Laboratory data

As measured, W (HV 10) is found to have a Vickers hardness of 385 kgf/mm². As measured, PuGa2 (P6/mmm, AlB2 type) is found to have a Vickers hardness of 370 kgf/mm². Ti (polycrystal, commercially pure grade, annealed) was studied experimentally, and its Vickers hardness equals 175 kgf/mm². WC ((10-10) face, hexagonal, 50 kg load) was studied experimentally, and its Vickers hardness equals 1300 kgf/mm². Ca5(PO4)3OH (ceramic, hydroxyapatite, sintered, 200 g load) was studied experimentally, and its Vickers hardness equals 500 kgf/mm². Ba8Ag4.1Ge41.4 (Pm-3n, clathrate-I) was studied experimentally, and its Vickers hardness equals 488 kgf/mm². TiN (Fm-3m, B1) was studied experimentally, and its Vickers hardness equals 2100 kgf/mm². Cr2N (hexagonal, HV 0.01) was studied experimentally, and its Vickers hardness equals 2250 kgf/mm². C (diamond, natural) was studied experimentally, and its Vickers hardness equals 10000 kgf/mm². As measured, ZrC (Fm-3m, NaCl type (B1), 50 g load) is found to have a Vickers hardness of 2600 kgf/mm². Al2O3 (hexagonal, load 50-1000 g) was studied experimentally, and its Vickers hardness equals 2100 kgf/mm². Mg2Ca (523 K) was studied experimentally, and its Vickers hardness equals 15 kgf/mm². Nd2S3 was studied experimentally, and its Vickers hardness equals 330 kgf/mm². As measured, Ba8Pd3.9Si42.1 (Pm-3n, clathrate-I) is found to have a Vickers hardness of 716 kgf/mm². BiI3 (R-3, rhombohedral, layered) was studied experimentally, and its Vickers hardness equals 17.7 kgf/mm². Mo0.98Re0.02 (186 K) was studied experimentally, and its Vickers hardness equals 258 kgf/mm².